Q: What superconducting temperature has been measured for Y3Rh (Pnma, Fe3C type, oP16)?
A: 0.65 K.

Task: give the experimental result for B2Ru3Th (hP6 (CaCu5)).
Answer: superconducting temperature 1.79 K